Reported measurements

- PbCO3 (cerussite): static permittivity (measured) 22.7
- ZrO2 (film, tetragonal, as-deposited MOCVD film, 5 kHz to 1000 kHz): static permittivity (measured) 19
- Ca5Ta2HfO12 (ceramic, at 5.9 GHz): static permittivity (measured) 17
- Ba0.6Sr0.4La4Ti4O15 (ceramic, at microwave frequency): static permittivity (measured) 45.7
- Bi4Ti3O12 (ceramic): static permittivity (measured) 108
- Ba4Sm9.33Ti18O54 (ceramic, at 4.7 GHz): static permittivity (measured) 80
- NaNO2 (mm2, clamped, X2 as polar axis, along X2): static permittivity (measured) 4
- Sr0.61Ba0.39Nb2O6 (relaxor ferroelectric, along c): static permittivity (measured) 800